Measured properties

Ge (150 K) by measurement -> thermal conductivity 1.32 W/(cm K)
GaAs (F-43m, zincblende, 298 K) by measurement -> thermal conductivity 0.55 W/(cm K)
CdTe (approximate value, 298 K) by measurement -> thermal conductivity 0.06 W/(cm K)
Zr (purity at least 99.9%, 80 K) by measurement -> thermal conductivity 0.373 W/(cm K)
Na0.804WO3 (along [100], 570 K) by measurement -> thermal conductivity 0.186 W/(cm K)
SiC by measurement -> thermal conductivity 3.5 W/(cm K)
Ta (1000 K) by measurement -> thermal conductivity 0.602 W/(cm K)
SiC (6H, 500 K) by measurement -> thermal conductivity 1.7 W/(cm K)
KH2PO4 (at 273 or 293 K, in the basal plane) by measurement -> thermal conductivity 0.02 W/(cm K)
BeAl2O4 (chrysoberyl, Cr-doped (alexandrite), 298 K) by measurement -> thermal conductivity 0.23 W/(cm K)
TiC (293 K) by measurement -> thermal conductivity 0.29 W/(cm K)
GaAs0.22Sb0.78 (total, melt grown, 300 K) by measurement -> thermal conductivity 0.084 W/(cm K)
C (Fd-3m, diamond, type IIa, unirradiated, 320 K) by measurement -> thermal conductivity 20.3 W/(cm K)
N2 (solid, solid nitrogen, approximate value, 20 K) by measurement -> thermal conductivity 0.0042 W/(cm K)
MgAl2O4 (Fd-3m, spinel) by measurement -> thermal conductivity 0.2 W/(cm K)
Zr (500 K) by measurement -> thermal conductivity 0.21 W/(cm K)